Laboratory data

TiO2 (P42/mnm, rutile, polarised in (001) plane, along c) | measured | transverse speed of sound 5.4 km/s
CaMgSi2O6 (C2/c, diopside) | measured | transverse speed of sound 4.4 km/s
Mg2GeO4 (Pnma, polycrystal, olivine structure, bulk density 4.028 g/cm3) | measured | transverse speed of sound 4.4 km/s
Ba8Al15Si31 (sample A, density 3.196 g/cm3, 298 K) | measured | transverse speed of sound 3.5 km/s
InAs (zincblende, along [001], 300 K) | measured | transverse speed of sound 2.6 km/s
Na0.91Ca0.09Al1.09Si2.91O8 (plagioclase, displacement along [100], along [001]) | measured | transverse speed of sound 3.2 km/s
Mg1.86Fe0.14SiO4 (olivine, displacement along [001], along [100]) | measured | transverse speed of sound 4.9 km/s
ZnS (sphalerite) | measured | transverse speed of sound 2.6 km/s
Al2O3 (R-3c, corundum, slower of two shear branches) | measured | transverse speed of sound 6.1 km/s
CaGeO3 (perovskite) | measured | transverse speed of sound 4.6 km/s
Al2O3 (ceramic, density 3.90 g/cm3, 298 K) | measured | transverse speed of sound 6.4 km/s
CaMgSi2O6 (diopside, displacement along [001], along [100]) | measured | transverse speed of sound 4.1 km/s
Ta (quasi-isotropic, 298 K) | measured | transverse speed of sound 2 km/s
NaI (cubic, along [100], 298 K) | measured | transverse speed of sound 1.3 km/s
ZnSe | measured | transverse speed of sound 2.5 km/s
CaCO3 (calcite, isotropic average) | measured | transverse speed of sound 3.4 km/s
Pb (fast mode, rho v^2 = C44, along [110]) | measured | transverse speed of sound 1.3 km/s
TlCdF3 (Pm-3m, perovskite (cubic), Hill average from single-crystal constants, 298 K) | measured | transverse speed of sound 1.8 km/s
W | measured | transverse speed of sound 2.9 km/s
Mg65Cu25Gd10 (amorphous) | measured | transverse speed of sound 2.3 km/s
B4C (ceramic, 298 K) | measured | transverse speed of sound 8.8 km/s
RbCl (Fm-3m, polycrystal, B1) | measured | transverse speed of sound 1.6 km/s
CdS (piezoelectric shear wave, propagating in basal plane, polarised along c, in the basal plane) | measured | transverse speed of sound 1.8 km/s